Laboratory data

- KAu(SCN)4 (for Au, 4.2 K): quadrupole splitting (measured) 2.04 mm/s
- KAu(CN)4(H2O) (for Au, 4.2 K): quadrupole splitting (measured) 6.91 mm/s